When W is measured, the thermal conductivity is 153 W/(m K).
Researchers measured Fe (bcc, 273 K) and found that its thermal conductivity is 79 W/(m K).
Researchers measured ThN (zone-melted, high density, 376.4 K) and found that its thermal conductivity is 48.72 W/(m K).
When Al2O3 (ceramic, 99.9 wt% pure, 673 K) is measured, the thermal conductivity is 13.4 W/(m K).
Researchers measured SiO2 (amorphous, fused silica, Corning 7940) and found that its thermal conductivity is 1.37 W/(m K).
When Ca3Al2Si3O12 (Ia-3d, grossular) is measured, the thermal conductivity is 5.644 W/(m K).
Researchers measured SiO2 (amorphous, highest-purity specimen, 1000 K) and found that its thermal conductivity is 2.6 W/(m K).
Researchers measured Ni0.1Zn0.9Fe2O4 (100 K) and found that its thermal conductivity is 3.6 W/(m K).